formula, source, activation energy of diffusion [eV]
"Ge (for Bi, 923 to 1123 K)", measured, 2.47
Si (for Sb), measured, 3.94
W (for Y), measured, 2.9488
"GaSb (for Sb, 931 to 973 K)", measured, 3.43
NiCr2O4 (for Ni), measured, 3.2
"ZrC (from carbide layer growth, for C, 2273 to 3073 K)", measured, 3.3824
"Zr (Im-3m, β, for Zr, 1173 to 1773 K)", measured, 1.21
"Na (for Na, 273 to 367 K)", measured, 0.45316
"Si (diamond, intrinsic, for Si, 1128 to 1661 K)", measured, 4.75
Si (for H), measured, 0.48
"Si (for Zn, 1253 to 1543 K)", measured, 1.4
"NaCl (for I, 773 to 923 K)", measured, 1.94
"SiO2 (amorphous, for Cu, 696 K)", measured, 1.2
"Si (preferred fit, for Si)", measured, 4.86
"Nb (for N, 633 to 933 K)", measured, 1.6739
"Al (Fm-3m, fcc, for Al, 573 to 923 K)", measured, 1.5
"Fe (γ, for C)", measured, 1.42
"Si (intrinsic diffusion, average of several experimental sources, for B)", measured, 3.6
"Cu2O (polycrystal, for O, 1300 to 1390 K)", measured, 1.73
"Fe (Im-3m, bcc, for C)", measured, 0.9076
"Bi (for Bi, along c)", measured, 1.3009
KCl (for Hg), measured, 0.57
"Fe (Im-3m, bcc, interstitial diffusion, for C)", measured, 0.90631
"Zr (P63/mmc, α, dilute, for N, 1023 to 1273 K)", measured, 2.65
"Pd (best fit to compiled data, alpha phase, small H concentration, for H)", measured, 0.23
"Pd (fcc, volume self-diffusion, for Pd)", measured, 2.77
"Ag2SO4 (α, for Ag, 703 to 873 K)", measured, 1.15
"Ta (bcc, self-diffusion, for Ta)", measured, 4
"CdTe (for In, 923 to 1273 K)", measured, 1.61
Si (for Si), measured, 5.02
"Ni (lattice self-diffusion, for Ni)", measured, 2.95
"Si (intrinsic, neutral vacancy term, for P)", measured, 3.66